Reported measurements

In the laboratory, K68Na13Ca36Ba1.5(AlO2)152(SiO2)520(H2O)700 (paulingite) shows a unit cell of a = 35.09 Å. In the laboratory, USn0.8Ni4.2 shows a unit cell of a = 6.94 Å. According to lab measurements, Eu2W3O12 (defect scheelite, Eu2W3O12 type) has a unit cell of a = 7.68 Å, b = 11.46 Å, c = 11.4 Å. According to lab measurements, Ru2P (PbCl2 type) has a unit cell of a = 6.9 Å, b = 5.9 Å, c = 3.86 Å. According to lab measurements, PbBi4S7 (monoclinic, grown by evaporation method, composition approximate) has a unit cell of a = 13.25 Å, b = 12.04 Å, c = 4.03 Å. According to lab measurements, Pt2U (Pt2U type) has a unit cell of a = 4.12 Å, b = 9.68 Å. According to lab measurements, Tb2Rh3Ge5 (Lu2Co3Si5 type) has a unit cell of a = 9.95 Å, b = 12.05 Å, c = 5.85 Å. According to lab measurements, Fe3Th (hexagonal) has a unit cell of c = 24.96 Å.